By experiment, one obtains for Na2ZnSn2S6 (orthorhombic, calculated from X-ray cell) a density of 3.231 g/cm³.
Measurements on Bi0.9Tm0.1FeO3 (ceramic, X-ray density, nominal composition, minor impurity phases present) yield a density of 8.3 g/cm³.
Measurements on BeAl2O4 (chrysoberyl, synthetic alexandrite cat's-eye) yield a density of 3.72 g/cm³.
Measurements on SbBi (specific gravity of Bi-Sb alloy, 284.15 K) yield a density of 8.392 g/cm³.
Measurements on Pm (293 K) yield a density of 7.264 g/cm³.
Measurements on BaGd2Se4 (Pnma, CaFe2O4 type) yield a density of 6.11 g/cm³.
By experiment, one obtains for KPF6 a density of 2.591 g/cm³.
By experiment, one obtains for V2S5 (specific gravity) a density of 3 g/cm³.
Measurements on Pb5Sb8S17 (C2/c, plagionite, calculated from X-ray cell) yield a density of 5.55 g/cm³.
By experiment, one obtains for Cu (rolled) a density of 8.89 g/cm³.
By experiment, one obtains for K2Sn2S5 (monoclinic) a density of 3.35 g/cm³.
By experiment, one obtains for Sr2NiTeO6 (C2/m, powder, monoclinic double perovskite, X-ray density, nanocrystalline, 77 nm crystallites, 292 K) a density of 6.15 g/cm³.
Measurements on N2 (cubic, 20 K) yield a density of 1.026 g/cm³.
By experiment, one obtains for Ca(UO2)2(SiO3OH)2(H2O)5 (P21/c, beta-uranophane, measured specific gravity) a density of 3.9 g/cm³.
Measurements on HfSiO4 yield a density of 6.97 g/cm³.
By experiment, one obtains for BaCl2 (orthorhombic) a density of 3.91 g/cm³.
Measurements on Cs2MoO4 (ceramic, orthorhombic, theoretical density from X-ray lattice parameters, 298 K) yield a density of 4.36 g/cm³.
By experiment, one obtains for SiO2 (Ibam, fibrous orthorhombic) a density of 1.97 g/cm³.
Measurements on La (hexagonal close-packed) yield a density of 6.162 g/cm³.
Measurements on BaTi0.98Ce0.02O3 (powder, cubic, X-ray density) yield a density of 6.056 g/cm³.
Measurements on Ca12Al14O33 (mayenite) yield a density of 2.69 g/cm³.
By experiment, one obtains for SnS2 (hexagonal) a density of 4.5 g/cm³.
By experiment, one obtains for FeAsS (arsenopyrite, given as specific gravity) a density of 6 g/cm³.
By experiment, one obtains for Sn (β (white), 293 K) a density of 7.31 g/cm³.